When B (P42/nnm, T-50 (tetragonal)) is measured, the density is 2.31 g/cm³.
Researchers measured (NH4)2PdCl4 (P4/mmm, tetragonal) and found that its density is 2.14 g/cm³.
When NiAl (ordered) is measured, the density is 5.86 g/cm³.
When Mg2V2O7 (triclinic, calculated from X-ray cell) is measured, the density is 3.26 g/cm³.
When Ce2(SO4)3(H2O)4 (P21/c, monoclinic) is measured, the density is 3.27 g/cm³.
Researchers measured La (hexagonal) and found that its density is 6.2 g/cm³.
Researchers measured Be (hex) and found that its density is 1.848 g/cm³.
When Ca3SiO5 (R3m, rhombohedral) is measured, the density is 3.22 g/cm³.